Energy gap
- GaZr2: 0 eV
- Zr3Ir: 0 eV